Experiments find that KGdFe(CN)6(H2O)3 (relative to 155Eu/154SmPd3 source at 12 K, for Gd, 12 K) has an isomer shift of 0.59 mm/s.